Laboratory data

Rh (fcc) by measurement -> melting point 2240 K
Ti (commercially pure) by measurement -> melting point 1950 K
TeI4 (in sealed tube) by measurement -> melting point 533 K
ThO2 by measurement -> melting point 3572 K